Reported measurements

composition & method & refractive index \\
\hline
LiNbO3 (at 514 nm, in the basal plane, 298 K) & experiment & 2.33 \\